AuSn (298 K) by measurement -> resistivity 11.1 μΩ cm
Bi2Sr2CaCu2O8 (Bi-2212, annealed at 745 C in 1000 mbar O2, 300 K) by measurement -> resistivity 178 μΩ cm
Zr (298 K) by measurement -> resistivity 48.5 μΩ cm
Au0.1526Pd0.8474 (350 K) by measurement -> resistivity 21.51 μΩ cm
Cu (film, as-deposited film on TiN) by measurement -> resistivity 2.3 μΩ cm
Pd (100 K) by measurement -> resistivity 2.634 μΩ cm
Sm (rhombohedral, 295 K) by measurement -> resistivity 100 μΩ cm
Ag0.855Cd0.145 (85 wt% Ag, 15 wt% Cd contact alloy, average value, 293 K) by measurement -> resistivity 4.8 μΩ cm
Pd0.925Cr0.075 (electrical conductivity, 1673 K) by measurement -> resistivity 71.38 μΩ cm
SnCu5 (298 K) by measurement -> resistivity 27.5 μΩ cm
Cr2AlC (ceramic) by measurement -> resistivity 71.4 μΩ cm
C (graphite, electrical conductivity, in the basal plane) by measurement -> resistivity 50 μΩ cm
Co (hexagonal, 300 K) by measurement -> resistivity 5.99 μΩ cm
ZrC (80 K) by measurement -> resistivity 45 μΩ cm
Nd (residual resistivity subtracted, 80 K) by measurement -> resistivity 25 μΩ cm
Ta (polycrystal, 99.96% purity, 293 K) by measurement -> resistivity 12.5 μΩ cm
Ni (polycrystal, soft-annealed commercially pure nickel) by measurement -> resistivity 8.5 μΩ cm
TaGe1.5Si0.5 (77 K) by measurement -> resistivity 28 μΩ cm
TaSi2 (hexagonal) by measurement -> resistivity 46 μΩ cm
Rb (bcc) by measurement -> resistivity 12.1 μΩ cm
Al0.9448Mg0.0552 (400 K) by measurement -> resistivity 6.51 μΩ cm
MoSi2 (I4/mmm, tetragonal, MoSi2 type, along c, 298 K) by measurement -> resistivity 12.6 μΩ cm
Cr (873 K) by measurement -> resistivity 40 μΩ cm
Ni (commercial purity) by measurement -> resistivity 10 μΩ cm
Ag (hard-drawn, 293 K) by measurement -> resistivity 1.75 μΩ cm
Co0.5Fe0.5 (approximate composition, typical value) by measurement -> resistivity 4 μΩ cm
Au (conductivity, 99.9% pure, 172.7 K) by measurement -> resistivity 1.37 μΩ cm
Ag (low-frequency conductivity) by measurement -> resistivity 1.64 μΩ cm
GdB4 (ceramic, sintered, corrected for 22-30% porosity, 298 K) by measurement -> resistivity 31.1 μΩ cm
Rb (solid at melting point, 312.1 K) by measurement -> resistivity 13.7 μΩ cm
Sb (273 K) by measurement -> resistivity 36 μΩ cm
Zn (hcp, 293 K) by measurement -> resistivity 5.8 μΩ cm